- C (at 10600 nm, diamond): refractive index (lab-measured) 2.38
- TiO2 (P42/mnm, at 436 nm, rutile, along c): refractive index (lab-measured) 3.1969